Values from experiment

| compound | linear thermal expansion coefficient [10⁻⁶/K], lab-measured |
|---|---|
| LiAlSi3O8 (solid solution with quartz, mean linear) | 0.5 |
| AlN (polycrystal, 1423 K) | 5.65 |
| HgTe (300 K) | 4.8 |
| Al (98.8-99.6% Al, smoothed data, 273 to 773 K) | 27.4 |
| Au0.9Pt0.1 (well-annealed alloy, provisional values, 700 K) | 14.1 |
| Ta (bcc) | 6 |
| Al2O3 (rhombohedral) | 6 |
| V3Si (cubic) | 7.92 |
| CaCO3 (R-3c, calcite, along a) | -3.7 |
| TiO (cubic) | 9 |
| Al2O3 (ceramic, sintered, approximate typical value, density 3.8 g/cm3) | 7.1 |
| Al2TiO5 (orthorhombic, along c) | -1.4 |
| ZrSiO4 (along a, 298 to 773 K) | 3.9 |
| CoO (Fm-3m, NaCl type, mean coefficient on heating, labelled alpha-1000) | 13.8 |
| Zr (in the basal plane, 300 K) | 4.99 |
| Ga2O3 (β, along [001], 298 K) | 1.74 |
| AgI (γ, 120 to 300 K) | -1.6 |
| NaF (468 K) | 35.9 |
| SiO2 (polycrystal, quartz, mean value) | 12 |
| Ag (106 K) | 15 |
| CaO (Fm-3m, NaCl type, 273 to 573 K) | 13.1 |
| SiC | 4.51 |
| PbMoO4 (along c) | 20.3 |
| Tm (P63/mmc, hcp) | 13.3 |
| Zr (P63/mmc, polycrystal, hcp, 1000 K) | 8.2 |
| RbBr (cubic, temperature range uncertain) | 40.7 |
| ZnS | 7.4 |
| HgTe (F-43m, zincblende, 283 K) | 4.75 |
| TiB2 (particles or whiskers) | 8.1 |
| Zn (polycrystal, textured sheet rolled to 0.65 mm, along rolling direction) | 21 |
| Si3N4 (ceramic, specific gravity 2.22-2.52, 298 to 1273 K) | 2.5 |
| Pu (C2/m, β, mean over phase range, on heating) | 29 |